Reported measurements

formula & method & ferroelectric Curie temperature [K] \\
\hline
AgNbO3 (orthorhombic perovskite, weak ferroelectric or ferrielectric to antiferroelectric transition) & experiment & 340 \\
KNO3 (upper transition of ferroelectric phase) & experiment & 397 \\
KNbO3 (approximate) & experiment & 698 \\
KTa0.62Nb0.38O3 & experiment & 283 \\
Sr0.993Ca0.007TiO3 & experiment & 18 \\
BiFeO3 (perovskite) & experiment & 1100 \\
CdCr2S4 & experiment & 135 \\
RbH2PO4 & experiment & 141 \\
K3Li2Nb5O15 (K2O:Li2O:Nb2O5 = 32:24:44 mol%) & experiment & 794 \\
SrAlF5 & experiment & 715 \\
BaZr0.08Ti0.92O3 (ceramic, permittivity maximum at 1 kHz) & experiment & 331 \\
SrBi2Ta2O9 (lambda-transition maximum) & experiment & 570 \\
Sr0.73Ba0.27Nb2O6 & experiment & 317 \\
TbMnO3 (onset of cycloidal magnetic order, along c) & experiment & 27 \\
BaTiO3 (perovskite) & experiment & 403 \\
LiH3(SeO3)2 (extrapolated to 1 bar from high pressure, above melting point) & experiment & 420 \\